Experimental results

Cu3Ni2SbO6 (C2/c, monoclinic delafossite-derived) | experimental | magnetic order antiferromagnetic
La0.6Sr0.4MnO3 (film) | experimental | magnetic order ferromagnetic
LuFeAl (P63/mmc, MgZn2 type) | experimental | magnetic order ferromagnetic
Fe3Sn2 (monoclinic) | experimental | magnetic order ferromagnetic
CuFeO2 (delafossite, zero field, collinear) | experimental | magnetic order antiferromagnetic
BiFeO3 (R3c, G-type with spiral spin modulation) | experimental | magnetic order antiferromagnetic
Ho (0 K) | experimental | magnetic order ferromagnetic
Fe (Heisenberg) | experimental | magnetic order ferromagnetic
Fe7S8 | experimental | magnetic order ferrimagnetic
SrRu0.7Ti0.3O3 (polycrystal) | experimental | magnetic order ferromagnetic
Fe16N2 (α'', body-centred tetragonal) | experimental | magnetic order ferromagnetic
DySe (type II, zero field, deduced from magnetization) | experimental | magnetic order antiferromagnetic
PuPt2 (Fd-3m, cubic Laves phase (MgCu2 type)) | experimental | magnetic order ferromagnetic
NdOs4Sb12 (filled skutterudite) | experimental | magnetic order ferromagnetic
CrN (orthorhombic low-temperature) | experimental | magnetic order antiferromagnetic
Ni2MnGa0.5Al0.5 (Fm-3m, L2_1, annealed at 673 K for 1 day to raise L2_1 order) | experimental | magnetic order ferromagnetic
NdCo7.2Mn4.8 (I4/mmm, ThMn12 type) | experimental | magnetic order ferromagnetic
Ni2MnGa0.88Cu0.12 (martensite, D0_22-like) | experimental | magnetic order ferromagnetic
NpP | experimental | magnetic order antiferromagnetic
HoFeO3 | experimental | magnetic order antiferromagnetic
Fe2P (ambient pressure; antiferromagnetic under pressure) | experimental | magnetic order ferromagnetic
GdCo2 | experimental | magnetic order ferrimagnetic
Pb3Fe2WO9 (Pm-3m, cubic perovskite) | experimental | magnetic order antiferromagnetic
NdB6 | experimental | magnetic order antiferromagnetic